Laboratory data

InSb (300 K) by measurement -> zone-centre LO phonon 24.2 meV
Ga0.47Al0.53As (AlAs-like mode, 300 K) by measurement -> zone-centre LO phonon 47.87 meV
Si (p-type, boron doped) by measurement -> zone-centre LO phonon 64.2 meV
ZnS (P63mc, wurtzite) by measurement -> zone-centre LO phonon 45 meV
AlAs (300 K) by measurement -> zone-centre LO phonon 48 meV
ZnO (hexagonal, 300 K) by measurement -> zone-centre LO phonon 72 meV
NaI (from spacing of free-exciton LO sidebands, 4.2 K) by measurement -> zone-centre LO phonon 21 meV
InAs (F-43m, zincblende) by measurement -> zone-centre LO phonon 30.6 meV
Ga0.6In0.4As (film, GaAs-like mode, 300 K) by measurement -> zone-centre LO phonon 34.2 meV
GaN (P63mc, wurtzite) by measurement -> zone-centre LO phonon 93 meV
InSb by measurement -> zone-centre LO phonon 25 meV
GaSb (F-43m, zincblende, 300 K) by measurement -> zone-centre LO phonon 28.8 meV
GaAs (film, from LO replica spacing, VPE layers, 4 K) by measurement -> zone-centre LO phonon 36.5 meV